Nb0.079Mo0.921 (Im-3m, bcc, 300 K) was studied experimentally, and its elastic constant C11 equals 454 GPa. As measured, Pb (Fm-3m, fcc, 298 K) is found to have an elastic constant C11 of 49.5 GPa. KCl (800 K) was studied experimentally, and its elastic constant C11 equals 25.2 GPa. As measured, Mg (P63/mmc, hcp) is found to have an elastic constant C11 of 59.5 GPa. Ne (Fm-3m, fcc, adiabatic, low temperature) was studied experimentally, and its elastic constant C11 equals 1.8 GPa. As measured, Ca5(PO4)3F (fluorapatite, 298 K) is found to have an elastic constant C11 of 143.4 GPa. AgBr (bromyrite, 299 K) was studied experimentally, and its elastic constant C11 equals 56.3 GPa. PbSe (cubic, 298 K) was studied experimentally, and its elastic constant C11 equals 123.7 GPa. As measured, Co (hexagonal, 298 K) is found to have an elastic constant C11 of 295 GPa. SiC (P63mc, 4H) was studied experimentally, and its elastic constant C11 equals 507 GPa. As measured, Mo (cubic, 273 K) is found to have an elastic constant C11 of 463.7 GPa. As measured, NaAlSi3O8 (low albite, x2 parallel to b, x1 perpendicular to b and c) is found to have an elastic constant C11 of 69.1 GPa. Ge (cubic, 298 K) was studied experimentally, and its elastic constant C11 equals 128.35 GPa. As measured, SiO2 (α-quartz) is found to have an elastic constant C11 of 87.5 GPa. Sn (I41/amd, β, 77 K) was studied experimentally, and its elastic constant C11 equals 81.52 GPa. Ti (hexagonal, 298 K) was studied experimentally, and its elastic constant C11 equals 160 GPa. As measured, Mg (hexagonal, 298 K) is found to have an elastic constant C11 of 59.5 GPa. Mo (73 K) was studied experimentally, and its elastic constant C11 equals 473 GPa. Al was studied experimentally, and its elastic constant C11 equals 114 GPa. As measured, Gd (hexagonal, 298 K) is found to have an elastic constant C11 of 66.67 GPa. (Mg0.91Fe0.09)2SiO4 (Fd-3m, ringwoodite (γ)) was studied experimentally, and its elastic constant C11 equals 329 GPa. As measured, Cr (cubic, 298 K) is found to have an elastic constant C11 of 339.8 GPa. KH2PO4 (293 K) was studied experimentally, and its elastic constant C11 equals 71.4 GPa. As measured, CsCl (Pm-3m, CsCl type, 298 K) is found to have an elastic constant C11 of 37 GPa.